Measurements on In (tetragonal, standard enthalpy of atomisation, 298 K) yield a cohesive energy of 243.3 kJ/mol. By experiment, one obtains for Si (standard enthalpy of atomisation, 298 K) a cohesive energy of 456 kJ/mol. By experiment, one obtains for Rh (atomisation enthalpy at 298.15 K, 298 K) a cohesive energy of 556.9 kJ/mol. By experiment, one obtains for Cs (standard enthalpy of atomisation) a cohesive energy of 76 kJ/mol. By experiment, one obtains for C (enthalpy of atomization at 25 C, 298 K) a cohesive energy of 716 kJ/mol. By experiment, one obtains for Mg (sublimation enthalpy, standard state) a cohesive energy of 149 kJ/mol. Measurements on Rb (atomisation enthalpy at 298 K, 298 K) yield a cohesive energy of 85.8 kJ/mol. By experiment, one obtains for B (standard atomisation enthalpy at 298 K, 298 K) a cohesive energy of 582 kJ/mol. By experiment, one obtains for C (standard enthalpy of atomization at 25 C, most stable form, 298 K) a cohesive energy of 718 kJ/mol. Measurements on Nd (enthalpy of atomization at 298 K, 298 K) yield a cohesive energy of 327.6 kJ/mol. Measurements on Fe (atomization enthalpy at 298 K, 298 K) yield a cohesive energy of 416 kJ/mol. By experiment, one obtains for Sr (sublimation enthalpy at 0 K, from vapour pressure data, 0 K) a cohesive energy of 164.4 kJ/mol. Measurements on Si (standard enthalpy of atomisation) yield a cohesive energy of 450 kJ/mol. Measurements on Rh (enthalpy of atomisation at 298.15 K, 298.15 K) yield a cohesive energy of 556.9 kJ/mol. By experiment, one obtains for Ho (sublimation enthalpy at 25 C, 298 K) a cohesive energy of 300.8 kJ/mol. Measurements on C (enthalpy of atomization of the standard state, 298 K) yield a cohesive energy of 715 kJ/mol. Measurements on Co (standard enthalpy of atomization at 298 K, 298 K) yield a cohesive energy of 428 kJ/mol. By experiment, one obtains for Na (standard enthalpy of atomisation, 298 K) a cohesive energy of 109 kJ/mol. Measurements on Li (standard enthalpy of atomisation (sublimation), not 0 K) yield a cohesive energy of 159 kJ/mol. By experiment, one obtains for Na (Im-3m, bcc (W type), sublimation enthalpy) a cohesive energy of 108.4 kJ/mol. Measurements on Nb (Im-3m, bcc, standard enthalpy of atomization, 298 K) yield a cohesive energy of 721 kJ/mol. By experiment, one obtains for Na (atomisation enthalpy at 25 C, 298 K) a cohesive energy of 107.5 kJ/mol. By experiment, one obtains for Tc (standard enthalpy of atomisation) a cohesive energy of 649 kJ/mol. By experiment, one obtains for Be (hcp, atomization enthalpy at 298 K, 298 K) a cohesive energy of 325.9 kJ/mol.